RuSb
Band gap: 0 eV

Sb2Os
Band gap: 0.2 eV

zinc monoantimonide
Band gap: 0.56 eV

cobalt triantimonide
Band gap: 0.23 eV